Reported measurements

When Ni0.87Cu0.13 (for Cu, 1327 to 1633 K) is measured, the activation energy of diffusion is 63 kcal/mol.
When NaAlSi3O8 (for O, 723 to 1023 K) is measured, the activation energy of diffusion is 33 kcal/mol.
When Zn0.997Cu0.003 (for Zn, along c) is measured, the activation energy of diffusion is 19 kcal/mol.
When S (orthorhombic, for S, in the basal plane, 353 to 368 K) is measured, the activation energy of diffusion is 51 kcal/mol.